MgFe2O4 (spinel, 0.18 Mg on A sites) | measured | Curie temperature 355 °C
Fe3C (cementite) | measured | Curie temperature 230 °C
Fe2O3 (γ) | measured | Curie temperature 570 °C
Ni | measured | Curie temperature 370 °C
(NiO)0.175(ZnO)0.332(Fe2O3)0.493 (ceramic, spinel) | measured | Curie temperature 135 °C
(Fe2O3)0.511(NiO)0.161(ZnO)0.281(CuO)0.047 (ceramic, formula converted from weight percent oxides) | measured | Curie temperature 150 °C
CoFe2O4 (Fd-3m, ceramic, spinel, sintered 1450 C 120 min, 85% dense) | measured | Curie temperature 510 °C
Co0.75Fe2.25O4 (Fd-3m, spinel) | measured | Curie temperature 530 °C